Experimental results

In the laboratory, Ag3SbS3 (pyrargyrite, natural mineral, mean, perpendicular to cleavage) shows a Vickers hardness of 71 kgf/mm².
According to lab measurements, Ni75Si8B17 (amorphous, 298 K) has a Vickers hardness of 858 kgf/mm².